Laboratory data

Q: What refractive index has been measured for CaCO3 (R-3c, at 589 nm, calcite, greatest principal value)?
A: 1.66.

Task: give the experimental result for Lu1.8Y0.2SiO5 (Ce-doped).
Answer: refractive index 1.81

Q: What refractive index has been measured for (NH4)MgPO4(H2O)6 (at 589 nm, struvite, middle principal value, 298 K)?
A: 1.496.

Task: give the experimental result for CePO4 (at 589 nm, monazite, single rounded value).
Answer: refractive index 1.8

Task: give the experimental result for KCa4Si8O20F(H2O)8 (at 589 nm, apophyllite, middle principal value).
Answer: refractive index 1.535

Q: What refractive index has been measured for TiO2 (P42/mnm, rutile, in the basal plane)?
A: 2.567.

Q: What refractive index has been measured for YVO4 (at 632.8 nm, in the basal plane)?
A: 1.9915.

Task: give the experimental result for MgF2 (at 589 nm, sellaite).
Answer: refractive index 1.378

Task: give the experimental result for NH4H2PO4 (at 300 nm, in the basal plane).
Answer: refractive index 1.5668

Q: What refractive index has been measured for Bi2Nd2Ti3O12 (film, at 532 nm)?
A: 2.28.

Q: What refractive index has been measured for Tl2Mg(SO4)2(H2O)6 (at 589 nm, middle principal value)?
A: 1.5836.

Task: give the experimental result for DyCO3F (at 589 nm).
Answer: refractive index 1.566

Q: What refractive index has been measured for GaAs (at 2000 nm)?
A: 3.341.

Q: What refractive index has been measured for CsSm(SO4)2(H2O)4 (P21/c, at 435 nm, greatest principal value)?
A: 1.562.

Q: What refractive index has been measured for KCl (Fm-3m, at 706.52 nm, sylvite)?
A: 1.4855.

Task: give the experimental result for NaEuF4 (P-6, hexagonal, along c).
Answer: refractive index 1.516

Task: give the experimental result for Be2SiO4 (at 589 nm, phenacite, least principal value).
Answer: refractive index 1.65

Q: What refractive index has been measured for KB5O8(H2O)4 (at 765 nm, middle principal value)?
A: 1.4292.

Q: What refractive index has been measured for HFe3Al2(PO4)4F(H2O)18 (at 589 nm, mcauslanite, greatest principal value)?
A: 1.534.

Q: What refractive index has been measured for HIO3 (α)?
A: 1.91.

Task: give the experimental result for BaSr2Mn2Si4O14 (at 589 nm, taikanite, least principal value).
Answer: refractive index 1.775

Q: What refractive index has been measured for UO2(NO3)2(H2O)6 (at 589 nm, orthorhombic, single value listed)?
A: 1.4967.

Q: What refractive index has been measured for Ca2Al2SiO7 (P-421m, at 589 nm, gehlenite, least principal value)?
A: 1.658.

Q: What refractive index has been measured for LiGaO2 (at 580 nm, middle principal value)?
A: 1.7626.